Values from experiment

Experiments find that Li3Sb (P63/mmc, hexagonal, calculated from crystal structure) has a density of 2.96 g/cm³.

Experiment gives VP (specific gravity) a density of 5 g/cm³.

Experiment gives Mn5Al2Si3O10(OH)8 (pennantite) a density of 3.15 g/cm³.

Experiments find that Ag0.93Cu1.07S (cubic, form I, 469 K) has a density of 6.283 g/cm³.

Experiments find that Mn0.72Pb10.97Sb11.31S25.31Cl4.69O (monoclinic, calculated from X-ray cell) has a density of 5.782 g/cm³.

Experiments find that NH4Cl (cubic, 298 K) has a density of 1.519 g/cm³.

Experiments find that Yb (Fm-3m, fcc, 293 K) has a density of 6.98 g/cm³.

Experiments find that Cs2TlMoF6 (Fm-3m, powder, elpasolite) has a density of 5.32 g/cm³.

Experiment gives CsBr (Pm-3m, powder, CsCl type, 301 K) a density of 4.459 g/cm³.

Experiments find that La2C3 (body-centred cubic) has a density of 6.079 g/cm³.

Experiment gives Ca3Al2Si3O12 (Ia-3d, grossular (garnet), printed as specific gravity) a density of 3.56 g/cm³.

Experiment gives Cs2Mn(NH2)4 (monoclinic) a density of 3.02 g/cm³.

Experiment gives V (Im-3m, bcc, 288 K) a density of 6.02 g/cm³.

Experiments find that Al3Th (P63/mmc, powder, hexagonal, experimental density; X-ray density is identical) has a density of 6.14 g/cm³.

Experiments find that Y2SiO4S has a density of 4.513 g/cm³.

Experiment gives VO0.99 (Fm-3m, NaCl type, 30.8% total lattice vacancies) a density of 5.602 g/cm³.